Experimental results

In the laboratory, CeS (Fm-3m, NaCl type, 298 K) shows a standard entropy of 19 cal/(mol K).

In the laboratory, U3O8 (α, 298 K) shows a standard entropy of 68 cal/(mol K).

In the laboratory, WC (298 K) shows a standard entropy of 7.7 cal/(mol K).

In the laboratory, Ba(BrO3)2(H2O) (298 K) shows a standard entropy of 70 cal/(mol K).